Experimental results

Measurements on Si (donor, interstitial, for Mn) yield a defect level below the conduction band of 0.43 eV. Measurements on Si (n-type, proton-irradiated, for Cs-Sii-Cs complex) yield a defect level below the conduction band of 0.12 eV.